Laboratory data

## Ta2O5 (film, anodized film, typical value)
Experimental results
static permittivity: 27

## Ba0.8Pb0.2TiO3 (ceramic)
Experimental results
static permittivity: 220

## Si (Au-doped, at 145 GHz, 298 K)
Experimental results
static permittivity: 11.7

## Co(NH4)2(SO4)2(H2O)6 (third principal value, monoclinic crystal)
Experimental results
static permittivity: 5.58

## GaAs (low frequency, 298 K)
Experimental results
static permittivity: 13

## Sr(Co0.5W0.5)O3 (ceramic, microwave frequency)
Experimental results
static permittivity: 21

## GaAs (cubic -43m, constant stress (unclamped))
Experimental results
static permittivity: 13.2

## BiFeO3 (ceramic, doped with 0.25 at.% Co and 0.25 at.% Ti)
Experimental results
static permittivity: 95

## SrTiO3 (ceramic, at 1 MHz, sintered at 1300 C for 2 h, no Pt added)
Experimental results
static permittivity: 316

## Sm0.5Li0.5TiO3 (ceramic, microwave frequency)
Experimental results
static permittivity: 52

## AlSb (cubic)
Experimental results
static permittivity: 11.21

## Li(N2H5)SO4 (along c, 298 K)
Experimental results
static permittivity: 14

## BaTiO3 (tetragonal, in the basal plane, 303 K)
Experimental results
static permittivity: 4300

## Mg2Al4Si5O18 (ceramic, cordierite, microwave frequency)
Experimental results
static permittivity: 6.2

## PbZr0.52Ti0.48O3 (ceramic, doped 2.0 mol% Nb, sintered density 7.70 g/cm3)
Experimental results
static permittivity: 1700

## AlN (film, constant strain, sputtered on Si, along c)
Experimental results
static permittivity: 10.2

## Sr2TbSbO6 (tetragonal, at 1 MHz)
Experimental results
static permittivity: 11

## LiIO3 (hexagonal, point group 6, in the basal plane)
Experimental results
static permittivity: 8

## PbZr0.95Ti0.05O3 (ceramic, poled, at 1 kHz)
Experimental results
static permittivity: 350

## Al2O3 (ceramic, 773 K)
Experimental results
static permittivity: 10.3

## BaTi0.9625Zr0.0375O3 (at 1 kHz)
Experimental results
static permittivity: 1322

## LiTaO3
Experimental results
static permittivity: 54

## SiO2 (amorphous, fused silica, at 1 MHz)
Experimental results
static permittivity: 3.6

## Pb0.92La0.08(Zr0.65Ti0.35)0.98O3 (ceramic)
Experimental results
static permittivity: 3400